AuTl2 has no band gap: it is a metal. For AuSn, the band gap is zero.